CdTm2S4
Band-gap energy: 2.4 eV

Y4Si3S12
Band-gap energy: 2.5 eV